Laboratory data

## NaMnMgSnBe2(OH)(SiO4)3 (Imma, sverigeite)
Measured results
density: 3.6 g/cm³

## Ca(NO2)2(H2O)4
Measured results
density: 1.67 g/cm³

## Fe3O4 (magnetite, cubic, specific gravity)
Measured results
density: 5.175 g/cm³

## Er2Si2O7 (powder, type C (monoclinic))
Measured results
density: 5.81 g/cm³

## CdS (P63mc, wurtzite, 298 K)
Measured results
density: 4.8261 g/cm³

## Al2O3 (R-3c, corundum, synthetic sapphire)
Measured results
density: 3.99 g/cm³

## SnSe (Pnma, orthorhombic)
Measured results
density: 6.18 g/cm³

## Pd77.5Cu6Si16.5 (amorphous, structurally relaxed melt-spun ribbon)
Measured results
density: 10.51 g/cm³

## Yb4As3 (I-43d, powder, anti-Th3P4 type, X-ray density)
Measured results
density: 8.977 g/cm³

## UO3 (α, 293 K)
Measured results
density: 8.34 g/cm³

## Cu2Ga4Te7 (F-43m, sphalerite)
Measured results
density: 5.93 g/cm³

## Bi0.95Dy0.05FeO3 (ceramic, rhombohedral perovskite, X-ray density, minor impurity phases in sample, 298 K)
Measured results
density: 8.36 g/cm³

## Ce0.5Tb1.5PbSi2S8 (trigonal, calculated from X-ray cell)
Measured results
density: 4.582 g/cm³

## CaZrSi3O9(H2O)3 (R32, calciohilairite)
Measured results
density: 2.68 g/cm³

## Na5Al3F14 (P4/mnc, chiolite, calculated from lattice constants)
Measured results
density: 2.989 g/cm³

## FeO(OH) (goethite, mineral specific gravity)
Measured results
density: 4.37 g/cm³